PtAs2 (Pa-3, pyrite type, for As-As, 298 K) | measured | bond length 2.38 Å
HgS (for Hg-S) | measured | bond length 2.359 Å
Cu2P2O7 (α, average, terminal O, for P-O) | measured | bond length 1.53 Å
Zr (extrapolated to 0 K, for Zr-Zr) | measured | bond length 3.179 Å
CaGeO3 (Pnma, GdFeO3-type perovskite, mean over the BO6 octahedron, for Ge-O) | measured | bond length 1.892 Å
NpB2 (polycrystal, for Np-Np) | measured | bond length 3.16 Å
SbBr3 (Pnma, β, SbCl3 type, shortest of two distinct bonds, for Sb-Br) | measured | bond length 2.46 Å
N2H6SO4 (P212121, S-O(2), uncorrected for riding motion, for S-O) | measured | bond length 1.483 Å
Li3Bi (Fm-3m, DO3, for Li-Li) | measured | bond length 2.91 Å
AgCNO (rhombohedral, fulminate, for C-N) | measured | bond length 1.12 Å
Ba3P2 (I-43d, powder, anti-Ce2S3 type (defect Th3P4), for Ba-P) | measured | bond length 3.21 Å
SrTiO3 (cubic perovskite, for Ti-O) | measured | bond length 1.95 Å
CuN3 (I41/a, for N-N) | measured | bond length 1.17 Å
Lu2S3 (R-3c, corundum, shortest, for Lu-S) | measured | bond length 2.64 Å
Co2O3 (R-3c, corundum, low-spin Co, shorter of two distances, for Co-O) | measured | bond length 1.88 Å
BeAl2O4 (chrysoberyl, mean over octahedral M2 site, for Al-O) | measured | bond length 1.938 Å
Ca5Si2O7(CO3)2 (P21/c, tilleyite, shortest of several, C(2)-O(2), for C-O) | measured | bond length 1.27 Å
Li7Sn2 (Cmmm, Ge2Li7 type, for Sn-Sn) | measured | bond length 3 Å
Y(OH)3 (P63/m, Y(OH)3 type, for Y-O) | measured | bond length 2.42 Å
PrOF (fluorite, metal-anion distance, O and F not distinguished, for Pr-(O,F)) | measured | bond length 2.444 Å
KCu2(H3O2)(SO4)2 (C2/m, shorter of two distances, for O-H) | measured | bond length 0.98 Å
Mg(PO2Cl2)2(POCl3)2 (P-1, P(3)-O(2), PO2Cl2 group, for P-O) | measured | bond length 1.44 Å
Ba2CuF6 (shortest bond of Jahn-Teller distorted octahedron, for Cu-F) | measured | bond length 1.85 Å
Li2ZnGe (P-3m1, low-temperature β, Li2ZnSi type, for Zn-Ge) | measured | bond length 2.5 Å
KH2PO4 (orthorhombic, P-OH bond, for P-O) | measured | bond length 1.583 Å
SnS (Pnma, two bonds per Sn in b-c plane, for Sn-S, 298 K) | measured | bond length 2.69 Å
NaAlSi3O8 (low albite, mean over T1m tetrahedron, Ramona, for Si-O) | measured | bond length 1.61 Å
Ba3Al3P5 (R-3c, Ba1-P3 bond, longer of two, for Ba-P) | measured | bond length 3.436 Å
Fe2TiO5 (pseudobrookite, shortest of several Fe-O distances, for Fe-O) | measured | bond length 1.9 Å
Xe (FCC, for Xe-Xe) | measured | bond length 4.34 Å
Fe (Im-3m, α, bcc, for Fe-Fe, 1183 K) | measured | bond length 2.515 Å
H2O (ice Ic, hydrogen-bonded O...O distance, for O-O, 193 K) | measured | bond length 2.75 Å